[experimental] HgTe (F-43m, sphalerite, 300 K): thermal conductivity = 2 W/(m K)
[experimental] InP (2e+16 carriers per cm³, n-type, carriers at 77 K, 150 K): thermal conductivity = 190 W/(m K)
[experimental] Al2O3 (R-3c, sapphire, Ti-doped laser crystal): thermal conductivity = 28 W/(m K)
[experimental] Al2O3 (ceramic, 99.5% Al2O3, 3.90 g/cm3, 573 K): thermal conductivity = 15.91 W/(m K)
[experimental] TiO (300 to 1100 K): thermal conductivity = 3.17 W/(m K)
[experimental] Th (600 K): thermal conductivity = 55.7 W/(m K)
[experimental] Fe0.981Ni0.019: thermal conductivity = 54 W/(m K)
[experimental] Cu (RRR 3000, smoothed fit to measured data, 300 K): thermal conductivity = 402 W/(m K)
[experimental] Al2O3 (ceramic): thermal conductivity = 28.1 W/(m K)
[experimental] Be (polycrystal): thermal conductivity = 179 W/(m K)
[experimental] Cu (electrolytic tough pitch, commercial purity, 298 K): thermal conductivity = 388 W/(m K)
[experimental] Pb (fcc): thermal conductivity = 34.6 W/(m K)
[experimental] Bi (293 K): thermal conductivity = 8.48 W/(m K)
[experimental] InSb (undoped, 298 K): thermal conductivity = 15 W/(m K)
[experimental] Si3N4 (ceramic, heat-treated 60 h at 1900 C): thermal conductivity = 177 W/(m K)
[experimental] Na0.04Ca0.96Al1.96Si2.04O8 (polycrystal, plagioclase (anorthite), average over crystal orientations, 298 K): thermal conductivity = 1.68 W/(m K)
[experimental] Bi (in the basal plane, 303 K): thermal conductivity = 9.24 W/(m K)
[experimental] Pt (573 K): thermal conductivity = 75.3 W/(m K)
[experimental] K2Cr2O7 (perpendicular to main crystal axis, 83 K): thermal conductivity = 1.7 W/(m K)
[experimental] Si3N4 (ceramic, β, fully dense, normal microstructure, 298 K): thermal conductivity = 25 W/(m K)
[experimental] Fe (polycrystal, Armco iron, 1073 K): thermal conductivity = 29.7 W/(m K)
[experimental] BP: thermal conductivity = 490 W/(m K)
[experimental] Si3N4 (ceramic, HIPed 2400 °C, parallel to pressing direction, 3.5 wt% Y2O3 additive, 298 K): thermal conductivity = 80 W/(m K)
[experimental] Np (α, 298 K): thermal conductivity = 6.3 W/(m K)
[experimental] Cu26Nb2Ge6S32 (lattice part): thermal conductivity = 0.51 W/(m K)
[experimental] NaF (polycrystal, pressed at 8000 atm, 83 K): thermal conductivity = 51.9 W/(m K)
[experimental] RbI (Fm-3m, rocksalt, 84 K): thermal conductivity = 9.9 W/(m K)
[experimental] BN (ceramic, hot-pressed, parallel to pressing direction, 973 K): thermal conductivity = 13.4 W/(m K)
[experimental] U (673 K): thermal conductivity = 36 W/(m K)
[experimental] RbCl (sample pressed at 8000 atm, 273 K): thermal conductivity = 2.1 W/(m K)
[experimental] NbC (approximate value, 2673 K): thermal conductivity = 46.9 W/(m K)
[experimental] Al (5N purity, RRR about 1000, 293 K): thermal conductivity = 235 W/(m K)